Laboratory data

Researchers measured GaAs (film, 3.1e+17 carriers per cm³, n-type, Si-doped, MBE on lattice-mismatched InP with 1 um GaAs buffer, Hall, 298 K) and found that its electron mobility is 3510 cm²/(V s). When Si (low field, intrinsic or lightly doped, 300 K) is measured, the electron mobility is 1450 cm²/(V s). Researchers measured CuInSe2 (4e+17 carriers per cm³, n-type, annealed under minimum S or Se pressure) and found that its electron mobility is 320 cm²/(V s). When GaAs (film, 1.1e+14 carriers per cm³, n-type vapour phase epitaxial, carriers given as N_D-N_A, Hall, 78 K) is measured, the electron mobility is 63000 cm²/(V s). Researchers measured ThN (metallic, single-band assumption, porosity-corrected, Hall) and found that its electron mobility is 8.4 cm²/(V s). Researchers measured GaAs (n-type wafer, 1e17 to 5e17 electrons per cm3) and found that its electron mobility is 3000 cm²/(V s). Researchers measured InP (semi-insulating, lightly Fe-doped, annealed 60 h at 900 C in P, Hall) and found that its electron mobility is 3830 cm²/(V s). When InP (film, 1e+14 carriers per cm³, approximate, lightly n-doped MOVPE epilayer) is measured, the electron mobility is 5500 cm²/(V s). When GaAs (dopant concentration 1e16 cm-3, drift, 300 K) is measured, the electron mobility is 7000 cm²/(V s). When InN (film, 1.4e+18 carriers per cm³, n-type, plasma-assisted MBE, Hall) is measured, the electron mobility is 1420 cm²/(V s). Researchers measured GaAs (1e+14 carriers per cm³, n-type, liquid phase grown, 77 K) and found that its electron mobility is 95000 cm²/(V s). When ZnO (film, 1.4e+16 carriers per cm³, nominally undoped, two-step high-temperature PLD on c-sapphire, in the basal plane, Hall, 300 K) is measured, the electron mobility is 60 cm²/(V s).